Experimental results

[experimental] Ca2Fe2O5: unit cell = c = 5.58 Å
[experimental] SrGeOS2 (orthorhombic): unit cell = b = 8.055 Å
[experimental] La1.85Sr0.15CuO4 (powder, orthorhombic, Bmab setting, 60 K): unit cell = a = 5.325 Å, b = 5.355 Å, c = 13.184 Å
[experimental] Co(NH3)6(PF6)2 (Fm-3m, K2PtCl6 type (J1_1)): unit cell = a = 11.96 Å
[experimental] TiS3 (ZrSe3 type): unit cell = a = 4.973 Å
[experimental] YB22C2N (trigonal): unit cell = a = 5.623 Å
[experimental] Al9Fe2Si2 (monoclinic, pseudo-tetragonal): unit cell = a = 6.11 Å, b = 6.11 Å, c = 41.4 Å
[experimental] Ti2Pd (I4/mmm, MoSi2 type): unit cell = c = 10.05 Å
[experimental] Si: unit cell = a = 5.435 Å
[experimental] K2S (cubic): unit cell = a = 7.406 Å
[experimental] DyTl3 (Pm-3m, AuCu3 type): unit cell = a = 4.672 Å
[experimental] YbRu3B2 (P6/mmm, hexagonal CeCo3B2 type): unit cell = a = 5.454 Å
[experimental] Ca5(PO4)3(OH) (monoclinic, P2_1/b setting, gamma = 120 deg, b = 2a): unit cell = a = 9.421 Å, c = 6.881 Å
[experimental] Tl2ZnF4 (I4/mmm, K2NiF4 type): unit cell = a = 4.105 Å, c = 14.1 Å
[experimental] Te (hexagonal, 298 K): unit cell = a = 4.46 Å, c = 5.93 Å
[experimental] ZnSiP2 (I-42d, chalcopyrite, 298 K): unit cell = a = 5.399 Å
[experimental] MgNd (Pm-3m, CsCl type, 298 K): unit cell = a = 3.867 Å
[experimental] Rb2Ag2GeS4 (monoclinic): unit cell = a = 7.477 Å
[experimental] W2Zr (Fd-3m, C15 Cu2Mg type): unit cell = a = 7.615 Å
[experimental] Ce2HfSe5 (orthorhombic): unit cell = a = 11.886 Å, b = 7.654 Å, c = 8.429 Å
[experimental] Ti0.625Fe0.375 (Pm-3m, B2 (CsCl type), metastable, splat-cooled): unit cell = a = 3.039 Å
[experimental] SrFe2As2 (I4/mmm, ThCr2Si2 type, 250 K): unit cell = a = 3.929 Å, c = 12.317 Å
[experimental] Na5Lu9F32 (Fm-3m, cubic, 298 K): unit cell = a = 5.463 Å
[experimental] UInNi4 (F-43m, UNi5 type): unit cell = a = 6.89 Å